Laboratory data

Measurements on Pt (773 K) yield a thermal conductivity of 79.5 W/(m K).

By experiment, one obtains for WC (293 K) a thermal conductivity of 84.1 W/(m K).

By experiment, one obtains for BeO (ceramic, hexagonal, high purity) a thermal conductivity of 209.34 W/(m K).

By experiment, one obtains for Si3N4 (ceramic, β, textured tape-cast, along grain alignment, 0.5 mol% Y2O3 + 0.5 mol% Nd2O3 additives, along x) a thermal conductivity of 138 W/(m K).

Measurements on Bi (along c, 80 K) yield a thermal conductivity of 14.8 W/(m K).

By experiment, one obtains for Pd (highest-purity specimen, 300 K) a thermal conductivity of 78 W/(m K).

Measurements on Ti2AlC (211 MAX phase, lattice part, electronic part subtracted via Wiedemann-Franz, 300 K) yield a thermal conductivity of 26 W/(m K).

Measurements on TiO2 (tetragonal, along c, 250 K) yield a thermal conductivity of 11.8 W/(m K).

By experiment, one obtains for Ag (purest grade, 473 K) a thermal conductivity of 412 W/(m K).

By experiment, one obtains for Cu (473 K) a thermal conductivity of 372 W/(m K).

Measurements on Ni (573 K) yield a thermal conductivity of 63.6 W/(m K).

By experiment, one obtains for ZrO2 (373 K) a thermal conductivity of 1.7 W/(m K).

Measurements on Pb (150 K) yield a thermal conductivity of 38 W/(m K).

By experiment, one obtains for K (Im-3m, bcc, 293 K) a thermal conductivity of 108.3 W/(m K).

Measurements on La2Be2O5 (laser rod material) yield a thermal conductivity of 5 W/(m K).

By experiment, one obtains for As a thermal conductivity of 50.2 W/(m K).

By experiment, one obtains for SiO2 (amorphous, Type III, wet synthetic, 273 to 573 K) a thermal conductivity of 1.38 W/(m K).

Measurements on Al (673 K) yield a thermal conductivity of 227.95 W/(m K).

Measurements on MoS2 (film, 2 layers, CVD, in the basal plane, 300 K) yield a thermal conductivity of 38.4 W/(m K).

Measurements on Pt0.9Ir0.1 (approximate; composition converted from weight percent, 373 K) yield a thermal conductivity of 31.4 W/(m K).

By experiment, one obtains for CaF2 (Fm-3m, fluorite, undoped) a thermal conductivity of 10 W/(m K).

By experiment, one obtains for ThO2 (1000 K) a thermal conductivity of 4 W/(m K).

Measurements on Ni (273 K) yield a thermal conductivity of 83.7 W/(m K).

By experiment, one obtains for TiO2 (P42/mnm, rutile, 317 K) a thermal conductivity of 5.69 W/(m K).